Measured properties

[experimental] Fe6(OH)12SO4 (green rust two, GR2(SO4), Fe(II) site D1; interlayer water omitted from formula, for Fe, 78 K): quadrupole splitting = 2.88 mm/s
[experimental] Sr0.7Nd0.3Fe9.7Co0.3O19 (P63/mmc, powder, magnetoplumbite, 2a site, nominal Fe-deficient composition, for Fe, 298 K): quadrupole splitting = 0.14 mm/s
[experimental] Te78.4Ga19.6Sn2.0 (amorphous, mean of fitted distribution, second (distorted tetrahedral) Sn site, rapidly quenched, for Sn, 77 K): quadrupole splitting = 0.74 mm/s
[experimental] FeAs2 (loellingite, for Fe, 293 K): quadrupole splitting = 1.68 mm/s
[experimental] Al90Fe7Nb3 (amorphous, as-quenched ribbon, second of two doublet distributions, 51% area, for Fe): quadrupole splitting = 0.4 mm/s
[experimental] ZnCr1.2Fe0.8O4 (Fd-3m, spinel, for Fe, 298 K): quadrupole splitting = 0.63 mm/s
[experimental] FeN0.0955 (austenite, Fe site with N neighbour, for Fe, 293 K): quadrupole splitting = 0.29 mm/s
[experimental] Fe5Zn21 (F-43m, Γ1, site A, approximate, for Fe, 298 K): quadrupole splitting = 0.08 mm/s
[experimental] Sm1.133Fe4B4 (for Fe, 300 K): quadrupole splitting = 0.566 mm/s
[experimental] GdCo1.4Fe2.6B (6i site, for Fe, 298 K): quadrupole splitting = 0.78 mm/s
[experimental] FeSiO3 (Pbca, orthoferrosilite, Fe2+ at M2 site, for Fe, 4.2 K): quadrupole splitting = 1.975 mm/s
[experimental] (Mg0.99Fe0.01)3Si2O5(OH)4 (antigorite, octahedral Fe3+, for Fe, 298 K): quadrupole splitting = 0.7 mm/s